Experimental results

ZnO (film, reactive magnetron sputtered film, spectroscopic ellipsometry) | experimental | optical gap 3.37 eV
Zn4Sb3 (film, β, direct, thermally evaporated, 327 nm thick, UV-Vis Tauc plot, 298 K) | experimental | optical gap 1.27 eV
SnO2 (film, 10% Mg-doped, spin-coated, transmission Tauc plot) | experimental | optical gap 3.93 eV
Se (amorphous, Tauc gap, 298 K) | experimental | optical gap 2.05 eV
Ta2O5 | experimental | optical gap 3.95 eV
GaAs (absorption threshold) | experimental | optical gap 1.5 eV
Ge20Sn10Se67Sb3 (amorphous, film, Tauc plot) | experimental | optical gap 1.54 eV
Tl2O3 | experimental | optical gap 1.6 eV
GeSe (fit to direct-transition absorption at high absorption, optical absorption, 300 K) | experimental | optical gap 1.53 eV
SnO2 (P42/mnm, rutile, direct transition fit, E perpendicular to c, optical absorption, in the basal plane) | experimental | optical gap 3.57 eV
Sn0.92Sr0.08O2 (film, nominal 8% Sr doping, sol-gel, 3.8 nm crystallites, UV-visible spectroscopy) | experimental | optical gap 3.76 eV
Si (amorphous, Tauc extrapolation, quadratic law, optical absorption, 298 K) | experimental | optical gap 1.26 eV
SnO2 (film, tetragonal, Sn-rich end of combinatorial Cd-Sn-O film, transmittance and reflectance) | experimental | optical gap 3.65 eV
Te (approximate value, 298 K) | experimental | optical gap 0.33 eV
Zn0.92Cd0.08O (film, optical transmission) | experimental | optical gap 2.9 eV
Si (amorphous, film, hydrogenated a-Si:H, undoped, sputtered, light-soaked, photoconductivity spectroscopy, 298 K) | experimental | optical gap 1.74 eV
ZnS (film, SILAR film, annealed at 300 C, 3.7 nm crystallites) | experimental | optical gap 3.67 eV
SnS2 (monolayer, single layer, 0.61 nm thick) | experimental | optical gap 2.23 eV
Ta2O5 (amorphous, film, approximate, slightly substoichiometric film with sub-gap absorption tail, ellipsometry) | experimental | optical gap 4.2 eV
GaAs (amorphous, film, sputtered, substrate at room temperature) | experimental | optical gap 1.1 eV
Zn0.94Fe0.06O (direct gap, UV-vis Tauc plot) | experimental | optical gap 2.86 eV
Zn0.7Be0.1Mg0.2O (P63mc, film, wurtzite, pulsed laser deposited film on sapphire, nominal composition, optical transmittance) | experimental | optical gap 4.51 eV
CuInSe2 (film, near-stoichiometric film, Cu:In:Se = 24.6:24.9:50.5, deposited at 350 C, transmission and reflectance) | experimental | optical gap 0.94 eV
Ba0.7Sr0.3TiO3 (film, direct, 10.8 nm mean grain size, annealed at 750 C, on SiO2/Si, Tauc plot) | experimental | optical gap 3.98 eV